Experimental results

| composition | transverse speed of sound [km/s], lab-measured |
|---|---|
| B4C (ceramic, hot-pressed, 97% purity, about 99% dense, unstressed, 298 K) | 8.74 |
| CaMgSi2O6 (diopside, slowest shear wave, along [110]) | 3.94 |
| Zr | 2.3 |
| CaF2 (fluorite, isotropic polycrystal average) | 3.62 |
| ZnO (hexagonal, polarised along [001], along [100], 293 K) | 2.735 |
| AgCl (along [100], 293 K) | 1.06 |
| Na0.5K0.5NbO3 (poled, 90° cut to poling axis) | 3.1 |
| Mg3Al2Si3O12 (pyrope) | 5.02 |
| Te (along [010], 293 K) | 1.47 |
| ZnSnAs2 (chalcopyrite) | 2.49 |
| Mg2SiO4 (forsterite, displacement along [100], along [011]) | 5.016 |
| Na0.91Ca0.09Al1.09Si2.91O8 (plagioclase, displacement along [100], along [010]) | 3.56 |